Measured properties

- P4O10 (O-form): melting point (experimental) 835 K
- Mn2P2O7 (congruent): melting point (experimental) 1474 K
- ThO2 (Fm-3m, thorianite): melting point (experimental) 3623 K
- S (α): melting point (experimental) 386 K
- Ag2GeTe3: melting point (experimental) 600 K
- Pb (fcc): melting point (experimental) 600.43 K
- VN: melting point (experimental) 2619 K
- Co: melting point (experimental) 1778 K